- In: melting point (measured) 157 °C
- H2 (solid): melting point (measured) -259 °C
- PrB6 (cubic): melting point (measured) 2610 °C
- Ba4O3Cl2 (incongruent): melting point (measured) 1340 °C
- FeSb2: melting point (measured) 728 °C
- N2H4(HCl)2 (cubic): melting point (measured) 198 °C
- NiTi (shape-memory alloy, 55% Ni 45% Ti): melting point (measured) 1310 °C
- SrGa2S4 (orthorhombic, approximate): melting point (measured) 1200 °C